- CrSi2 (indirect): optical gap (lab-measured) 0.35 eV
- Ga2O3 (β, absorption edge, E parallel to c, polarised optical transmission, along c, 298 K): optical gap (lab-measured) 4.48 eV
- Se (amorphous, Tauc law, square of photon energy minus gap, Tauc plot): optical gap (lab-measured) 1.9 eV
- Si (cubic, fundamental absorption edge, photoacoustic spectroscopy): optical gap (lab-measured) 1.12 eV
- Ba0.82Ca0.18Zr0.08Ti0.92O3 (ceramic, UV-visible Tauc plot): optical gap (lab-measured) 3.07 eV
- ZnO (film, direct, F-doped, sample ZnO:F(1.2), Burstein-Moss shifted, transmittance): optical gap (lab-measured) 3.41 eV
- K0.3MoO3 (blue bronze, Peierls gap of the semiconducting state below the 180 K metal-semiconductor transition, optical reflectance): optical gap (lab-measured) 0.15 eV
- Ga0.19Zn0.81N0.19O0.81: optical gap (lab-measured) 2.37 eV
- PbTe (Fm-3m, rock salt, Sb-doped, infrared absorption, 673 K): optical gap (lab-measured) 0.35 eV
- SbSI (light polarized perpendicular to spontaneous polarization, optical absorption): optical gap (lab-measured) 1.95 eV
- ZnTe (optical, 300 K): optical gap (lab-measured) 2.2 eV
- ZnO (P63mc, film, wurtzite, direct, undoped, annealed at 450 C in air, Tauc plot, 298 K): optical gap (lab-measured) 3.25 eV
- CuCl (approximate one-photon absorption edge, 298 K): optical gap (lab-measured) 3.4 eV
- Ga0.926Ge0.074N0.966 (film, 2.1e+17 carriers per cm³, wurtzite, direct Tauc plot, n-type, sputtered at 200 C, 120 W, UV-Vis Tauc plot, 298 K): optical gap (lab-measured) 3.09 eV
- C60 (film, fullerene, as-deposited, unirradiated, UV/Vis Tauc extrapolation): optical gap (lab-measured) 1.7 eV
- Te (amorphous, absorption edge): optical gap (lab-measured) 0.8 eV